Reported measurements

Si ((111) face, p-type, high resistivity, cleaved then briefly heated to about 1000 K) was studied experimentally, and its work function equals 4.6 eV.
GaSb ((110) face, p-type) was studied experimentally, and its work function equals 4.55 eV.
Rh was studied experimentally, and its work function equals 4.72 eV.
Y2O3 (apparent, from Richardson plot) was studied experimentally, and its work function equals 2 eV.
As measured, Pd is found to have a work function of 5.4 eV.
As measured, Ba (Im-3m, bcc) is found to have a work function of 2.5 eV.
VC was studied experimentally, and its work function equals 3.8 eV.
Re (polycrystal, less well substantiated) was studied experimentally, and its work function equals 4.96 eV.